[lab-measured] Lu (at 90% of melting temperature, for C): diffusion coefficient = 1.6e-06 cm²/s
[lab-measured] GaAs (implanted Se, during annealing, for Se, 1123 K): diffusion coefficient = 5e-15 cm²/s
[lab-measured] Ag0.751Zn0.249 (for Zn, 1023 K): diffusion coefficient = 1.3e-08 cm²/s
[lab-measured] Fe (Fm-3m, γ (fcc), for Co, 1373 K): diffusion coefficient = 2.5e-12 cm²/s
[lab-measured] Si (for P, 1373 K): diffusion coefficient = 6.5e-13 cm²/s
[lab-measured] Al (for Cu, 698 K): diffusion coefficient = 4.3e-11 cm²/s
[lab-measured] Ge (approximate effective (gross) diffusivity, nearly temperature independent, dislocated crystal, for Cu, 973 to 1173 K): diffusion coefficient = 3e-05 cm²/s
[lab-measured] Fe (γ, chemical diffusion, 0-2 at.% Si, for Si, 1566 K): diffusion coefficient = 1.7e-09 cm²/s
[lab-measured] CoS (polycrystal, for Co, 1023 K): diffusion coefficient = 2.7e-08 cm²/s
[lab-measured] Ni3S2 (polycrystal, derived from sulfidation rate constant of growing scale, for Ni, 873 K): diffusion coefficient = 1.5e-07 cm²/s
[lab-measured] Ti (P63/mmc, α, electrolytic Ti, for H, 950 K): diffusion coefficient = 1.2e-05 cm²/s
[lab-measured] Pb (1 at% Mg, for Mg, 523 K): diffusion coefficient = 6.9e-10 cm²/s
[lab-measured] Ce0.7Gd0.3O1.85 (for O, 1224 K): diffusion coefficient = 4.5e-07 cm²/s
[lab-measured] Si (for B, 1573 K): diffusion coefficient = 1.6e-11 cm²/s
[lab-measured] La0.5Sr0.5MnO3 (oxygen tracer diffusion, for O, 1073 K): diffusion coefficient = 8e-14 cm²/s
[lab-measured] Ge (for Fe, 1073 K): diffusion coefficient = 2.3e-07 cm²/s
[lab-measured] Cu (for Zn, 873 K): diffusion coefficient = 1.4e-12 cm²/s
[lab-measured] Cu (at 0.90 of melting temperature, for Cu): diffusion coefficient = 8.3e-10 cm²/s
[lab-measured] Si (effective, B-doped 8e19 cm-3, for Co, 973 K): diffusion coefficient = 2.3e-06 cm²/s
[lab-measured] Ag (chemical diffusion, 4.81 at.% Cd alloy, for Cd, 1073 K): diffusion coefficient = 1.3e-09 cm²/s
[lab-measured] Fe0.96Co0.04 (3.91% Co, with 2.2 at% C, for C, 1463 K): diffusion coefficient = 2.67e-06 cm²/s
[lab-measured] GaSb (isoconcentration, Zn level 6e20 cm-3, for Zn, 853 K): diffusion coefficient = 8e-11 cm²/s
[lab-measured] LiGa (β, self-diffusion, derived from chemical diffusion, Li-poor side (below about 48 at.% Li), for Li, 688 K): diffusion coefficient = 1.1e-06 cm²/s
[lab-measured] Cu2S (low-temperature chalcocite, for Cu, 303 K): diffusion coefficient = 3.1e-11 cm²/s